Experiments find that Li (polycrystal, 92.5% purity, for Cd, 353 to 447 K) has a diffusion prefactor D0 of 2.4 cm²/s.